formula	resistivity (measured) [μΩ cm]
Bi (along c, 298 K)	130
CrB (orthorhombic)	69
Au (ideal, residual resistivity subtracted, 273 K)	2.01
Al (standard conductor-grade value, 293 K)	2.857